Measured properties

compound, source, static permittivity
KCl, measured, 4.85
"Ba2NaNb5O15 (along c, 298 K)", measured, 51
"KH2AsO4 (paraelectric, point group -42m, unclamped (constant stress), along c)", measured, 21
"NdNbO4 (ceramic, microwave frequency)", measured, 19.6
"Al2O3 (ceramic, 99% Al2O3 ceramic, at 1 MHz)", measured, 9.35
"Al2O3 (ceramic, 99.5% alumina, at 1 kHz)", measured, 9.9
"CdSe (component for longitudinal acoustic mode, 300 K)", measured, 10.2
"(Bi1.5Zn0.5)(Zn0.5Ta1.5)O7 (ceramic, cubic pyrochlore)", measured, 71.4
InSb (cubic), measured, 17.2
"Sr4Ce2Ti7O22 (ceramic, at microwave (GHz) frequency)", measured, 136
"ZnTa2O6 (ceramic, at microwave frequency)", measured, 30.3
"LaAlO3 (rhombohedral, microwave, average over twins, 77 K)", measured, 23.4